Laboratory data

La0.8Sr0.2CoO3 (perovskite, temperature range not clearly stated) by measurement -> linear thermal expansion coefficient 19 10⁻⁶/K
C (pyrolytic graphite, along c, 298 K) by measurement -> linear thermal expansion coefficient 32 10⁻⁶/K
Al2O3 (polycrystal, α, 273 to 400 K) by measurement -> linear thermal expansion coefficient 6 10⁻⁶/K
Y3Al5O12 (garnet, Cr-doped laser crystal) by measurement -> linear thermal expansion coefficient 6.7 10⁻⁶/K
AlPO4 (AlPO-18, AEI-type, along b, 105 to 455 K) by measurement -> linear thermal expansion coefficient -6.8 10⁻⁶/K
Si3N4 (ceramic, typical value) by measurement -> linear thermal expansion coefficient 3.1 10⁻⁶/K
AlN (mean over a temperature range) by measurement -> linear thermal expansion coefficient 5.6 10⁻⁶/K
Al2O3 (film, gamma, flame-plated coating, 99+% pure, 1% porosity, 294 to 1255 K) by measurement -> linear thermal expansion coefficient 7 10⁻⁶/K